Reported measurements

When Pt (at 273 or 293 K) is measured, the density is 21.4 g/cm³. When LiF (Fm-3m, NaCl structure) is measured, the density is 2.638 g/cm³. When Gd3Ge1.45Se7 (hexagonal, calculated from X-ray cell) is measured, the density is 6.716 g/cm³. Researchers measured Mn3Si and found that its density is 6.72 g/cm³. Researchers measured Si (solid near the melting point) and found that its density is 2.3 g/cm³. When Ni0.910Zn0.090 (293 K) is measured, the density is 8.93 g/cm³. When CoSbS (Pbca, paracostibite, natural mineral, measured density) is measured, the density is 6.9 g/cm³. When Ca(Gd0.5Nb0.5)O3 (perovskite-type) is measured, the density is 5.399 g/cm³. Researchers measured Na6K2Fe7(SO4)12O2(H2O)18 (metavoltine) and found that its density is 2.5 g/cm³. When Sn (β (tetragonal), 293 K) is measured, the density is 7.31 g/cm³. When Ca3NbGa3Si2O14 (P321, langasite type, 298 K) is measured, the density is 4.15 g/cm³. When KZr2(PO4)3 (directly measured density) is measured, the density is 3.23 g/cm³.